Fe (100 K) | experimental | Seebeck coefficient 12 μV/K
NbC0.710 | experimental | Seebeck coefficient -1.9 μV/K
Rh0.999Fe0.001 (approximate value, near thermopower minimum, 2.55 K) | experimental | Seebeck coefficient -10 μV/K
CuCr2S4 (Fd-3m, spinel, 298 K) | experimental | Seebeck coefficient 16 μV/K
TiB2 (298 K) | experimental | Seebeck coefficient -2.9 μV/K
YbAl3 (approximate value, 298 K) | experimental | Seebeck coefficient -90 μV/K
GaAs (4.3e+17 carriers per cm³, n-type by sign) | experimental | Seebeck coefficient -195 μV/K
CdSb (polycrystal, 2.1e+16 carriers per cm³, p-type, undoped, carrier density at 90 K, 298 K) | experimental | Seebeck coefficient 395 μV/K